ZrF4 (C2/c, monoclinic, 298 K) | measured | standard entropy 104.7 J/(mol K)
LiAlSiO4 (eucryptite, 298 K) | measured | standard entropy 103.7 J/(mol K)
U4O9 (298 K) | measured | standard entropy 334.1 J/(mol K)
Li (298.15 K) | measured | standard entropy 29.3 J/(mol K)
ThC2 (monoclinic, 298 K) | measured | standard entropy 68.7 J/(mol K)
KAlSi2O6 (leucite, 298 K) | measured | standard entropy 210.7 J/(mol K)
MgB12 (298 K) | measured | standard entropy 89.5 J/(mol K)
CaSO3(H2O)0.5 (298 K) | measured | standard entropy 121.3 J/(mol K)
MgSiO3 (enstatite, assessed for consistency with phase equilibria, 298 K) | measured | standard entropy 66.17 J/(mol K)
TiO2 (rutile, 298 K) | measured | standard entropy 50.6 J/(mol K)
W (298 K) | measured | standard entropy 33.48 J/(mol K)
LiBO2 (monoclinic, 298 K) | measured | standard entropy 51.7 J/(mol K)